Reported measurements

As measured, Al2(SO4)(OH)4(H2O)7 (P21/c, at 589 nm, aluminite, middle principal value) is found to have a refractive index of 1.464.

As measured, V (at 4762 nm) is found to have a refractive index of 5.1.

Sb (at 633 nm) was studied experimentally, and its refractive index equals 2.75.

NiF2 (at 589 nm, along c) was studied experimentally, and its refractive index equals 1.561.

As measured, SrO (visible light, 298 K) is found to have a refractive index of 1.87.

Ca7(PO4)2(SiO4)2 (at 589 nm, nagelschmidtite, middle principal value) was studied experimentally, and its refractive index equals 1.675.

As measured, CaB2O4(H2O) (at 589 nm, korzhinskite, single value) is found to have a refractive index of 1.647.

As measured, NaCl (at 2000 nm, cubic) is found to have a refractive index of 1.5265.